Experimental results

According to lab measurements, InAs (F-43m, at 206.6 nm, zincblende) has an extinction coefficient of 2.112.
In the laboratory, MgF2 (ceramic, at 1.2e+06 nm) shows an extinction coefficient of 0.0006.